CdI2 (SOL-B) by measurement -> heat of fusion 4.95 kcal/mol
Ho (P63/mmc, hcp) by measurement -> heat of fusion 2.9 kcal/mol
KCN (I) by measurement -> heat of fusion 3.5 kcal/mol
Sr(NO3)2 by measurement -> heat of fusion 10.5 kcal/mol
KCl by measurement -> heat of fusion 6.27 kcal/mol
Gd by measurement -> heat of fusion 2.39 kcal/mol
CrO3 by measurement -> heat of fusion 3.4 kcal/mol
KBF4 by measurement -> heat of fusion 4.22 kcal/mol
Ga (orthorhombic) by measurement -> heat of fusion 1.3 kcal/mol
BeO by measurement -> heat of fusion 17 kcal/mol
KI by measurement -> heat of fusion 5.7 kcal/mol
H2O (P63/mmc, ice Ih) by measurement -> heat of fusion 1.44 kcal/mol